Laboratory data

- AlN: band gap (lab-measured) 5.74 eV
- InSb (F-43m, sphalerite, direct, photogalvanomagnetic, 77 K): band gap (lab-measured) 0.23 eV
- Si (film, microcrystalline silicon absorber layer): band gap (lab-measured) 1.1 eV
- MgYb2S4 (cubic): band gap (lab-measured) 2.5 eV
- GaAs (direct, Γ15v-Γ1c transition): band gap (lab-measured) 1.55 eV
- Hg3Se2Cl2 (cubic): band gap (lab-measured) 3.2 eV
- Mg2Si (thermal gap from log conductivity vs 1/T, electrical conductivity vs temperature): band gap (lab-measured) 0.7 eV
- ZnS (direct, 0 K): band gap (lab-measured) 3.85 eV
- In2O3: band gap (lab-measured) 2.9 eV
- SiO2 (amorphous, film, oxide on p-Si): band gap (lab-measured) 9.0 eV
- GaAs (bulk GaAs transition in GaAs-GaInP superlattice sample, electrolyte electroreflectance, 298 K): band gap (lab-measured) 1.41 eV
- Ag2S (α, monoclinic, 0 K): band gap (lab-measured) 1.3 eV
- Rb8Hg4(Se2)2(PSe4)4 (tetragonal): band gap (lab-measured) 2.32 eV
- SiC (α, 0 K): band gap (lab-measured) 3.1 eV
- MgO: band gap (lab-measured) 7.77 eV
- In0.58Ga0.42As0.9P0.1 (F-43m, zinc blende, direct, on InP, 300 K): band gap (lab-measured) 0.8 eV